Values from experiment

Measurements on Ge yield an elastic constant C44 of 67 GPa.
By experiment, one obtains for Mg (adiabatic, 298 K) an elastic constant C44 of 16 GPa.
By experiment, one obtains for KCl (298 K) an elastic constant C44 of 6.3 GPa.
By experiment, one obtains for Ag (Fm-3m, fcc, 300 K) an elastic constant C44 of 46 GPa.
By experiment, one obtains for Ge (300 K) an elastic constant C44 of 68 GPa.
Measurements on RbCl (304 K) yield an elastic constant C44 of 4.7 GPa.
By experiment, one obtains for AlN (hexagonal (6mm)) an elastic constant C44 of 118 GPa.
Measurements on Y (P63/mmc, α, hcp, adiabatic, 300 K) yield an elastic constant C44 of 25 GPa.
By experiment, one obtains for NiZr2 (I4/mcm, CuAl2 (C16) type) an elastic constant C44 of 24 GPa.
By experiment, one obtains for Li (adiabatic, 195 K) an elastic constant C44 of 9.6 GPa.
By experiment, one obtains for LiF (Fm-3m, NaCl structure, adiabatic, 298 K) an elastic constant C44 of 64 GPa.
Measurements on Mg1.8Fe0.2SiO4 (Fd-3m, ringwoodite, hydrous sample, water content not in formula) yield an elastic constant C44 of 112 GPa.